Laboratory data

Measurements on ZnTe (at 616 nm, cubic, r41, unclamped) yield a Pockels coefficient of 4.3 pm/V. By experiment, one obtains for KNbO3 (at 633 nm, r13, low frequency, unclamped) a Pockels coefficient of 28 pm/V. Measurements on KH2PO4 (at 589 nm, r63, clamped, 294 K) yield a Pockels coefficient of 8.9 pm/V. Measurements on LiNbO3 (R3c, at 633 nm, lithium niobate type, r13, clamped) yield a Pockels coefficient of 8.6 pm/V. Measurements on LiNbO3 (at 633 nm, r33, clamped and unclamped equal, absolute value, congruent, 1 mol% ZrO2) yield a Pockels coefficient of 29 pm/V. Measurements on (NH4)2Cd2(SO4)3 (at 546 nm, r41, unclamped) yield a Pockels coefficient of 0.7 pm/V. By experiment, one obtains for CdGa2S4 (at 500 nm, r13, unclamped) a Pockels coefficient of 0.37 pm/V. By experiment, one obtains for Ag3AsS3 (at 632.8 nm, proustite, r33, unclamped) a Pockels coefficient of 1.6 pm/V. Measurements on LiNbO3 (3m, r13, unclamped, near-stoichiometric Li/Nb=0.99) yield a Pockels coefficient of 10 pm/V. Measurements on ZnSe (at 10600 nm, cubic, r41, unclamped) yield a Pockels coefficient of 2.2 pm/V. By experiment, one obtains for LiNbO3 (at 633 nm, trigonal, r22, clamped) a Pockels coefficient of 3.4 pm/V. By experiment, one obtains for K2Mg2(SO4)3 (at 546 nm, langbeinite, r41) a Pockels coefficient of 0.4 pm/V. Measurements on Ba0.25Sr0.75Nb2O6 (at 633 nm, r51, unclamped) yield a Pockels coefficient of 42 pm/V. By experiment, one obtains for KH2AsO4 (largest reported component) a Pockels coefficient of 12 pm/V. By experiment, one obtains for NH4H2PO4 (r63, clamped) a Pockels coefficient of 4.1 pm/V. By experiment, one obtains for GaAs a Pockels coefficient of 1.2 pm/V.